Experimental results

formula, source, density [g/cm³]
"Ca2B5SiO9(OH)5 (howlite, specific gravity)", measured, 2.6
Pt (at STP), measured, 21.45
CuFe2S3 (cubanite), measured, 4.026
Na2SeO4(H2O)10 (monoclinic), measured, 1.58
Lu (hexagonal), measured, 9.841
"Cu(UO2)2(PO4)2(H2O)8 (metatorbernite, natural mineral)", measured, 3.68
"Al2(PO4)F2(OH)(H2O)7 (Fddd, fluellite, calculated from X-ray cell)", measured, 2.16
SiO2 (amethyst (trigonal)), measured, 2.65